[measured] Sn0.9Pb0.1Se0.97Br0.03 (polycrystal, 3.2e+18 carriers per cm³, n-type, nominal composition, grain-boundary limited, Hall): electron mobility = 1.56 cm²/(V s)